Reported measurements

In the laboratory, CoSi2 shows a resistivity of 18 μΩ cm.

In the laboratory, Ti (1000 K) shows a resistivity of 156 μΩ cm.

In the laboratory, K (residual resistivity subtracted, 200 K) shows a resistivity of 4.281 μΩ cm.

According to lab measurements, Pu (β, 423 to 473 K) has a resistivity of 108 μΩ cm.

In the laboratory, Pt (bulk value) shows a resistivity of 10.4 μΩ cm.

According to lab measurements, Cd (291 K) has a resistivity of 7.25 μΩ cm.

In the laboratory, Tb (P63/mmc, α, along c, 298 K) shows a resistivity of 101.5 μΩ cm.

According to lab measurements, TaBe12 (ceramic, 298 K) has a resistivity of 43.5 μΩ cm.

In the laboratory, Sn (white tin, 373 K) shows a resistivity of 15.5 μΩ cm.

According to lab measurements, Ni80Fe20 (film, electrodeposited permalloy) has a resistivity of 20 μΩ cm.

According to lab measurements, Cu (ETP copper, given as conductivity) has a resistivity of 1.72 μΩ cm.

According to lab measurements, Pt (293 K) has a resistivity of 11.5 μΩ cm.